Task: give the experimental result for Nb2O5 (film, ion-assisted deposition on K9 glass).
Answer: refractive index 2.2